Reported measurements

[lab-measured] B (R-3m, β-rhombohedral, 298 K): heat capacity = 2.65 cal/(mol K)
[lab-measured] Ba (298.15 K): heat capacity = 6.713 cal/(mol K)
[lab-measured] Lu (hcp, 298 K): heat capacity = 6.4 cal/(mol K)
[lab-measured] CdO (298 K): heat capacity = 10.668 cal/(mol K)
[lab-measured] NiSO4(H2O)6 (mean over the range, 291 to 325 K): heat capacity = 82 cal/(mol K)
[lab-measured] MgWO4 (298 K): heat capacity = 26.14 cal/(mol K)
[lab-measured] Cu2Se (α, 273 to 383 K): heat capacity = 20.85 cal/(mol K)
[lab-measured] NiS0.84 (298 K): heat capacity = 10.299 cal/(mol K)
[lab-measured] K (298 K): heat capacity = 7.12 cal/(mol K)
[lab-measured] Ti (273 K): heat capacity = 5.88 cal/(mol K)
[lab-measured] HfC0.968 (298.15 K): heat capacity = 8.96 cal/(mol K)
[lab-measured] Ir (298.15 K): heat capacity = 5.996 cal/(mol K)
[lab-measured] Ca2SiO4 (298 K): heat capacity = 30.69 cal/(mol K)
[lab-measured] NbC0.702 (298.15 K): heat capacity = 7.97 cal/(mol K)